Laboratory data

Experiments find that CuNCS (P63mc, β, 2H) has a unit cell of a = 3.856 Å, c = 10.97 Å.
Experiments find that Nb3SiTe6 (orthorhombic) has a unit cell of a = 6.353 Å, b = 13.938 Å, c = 11.507 Å.
Experiments find that Se (α, A8) has a unit cell of a = 4.365 Å, c = 4.958 Å.
Experiments find that CoPt3 (Pm-3m, L1_2, ordered, 973 K) has a unit cell of a = 3.831 Å.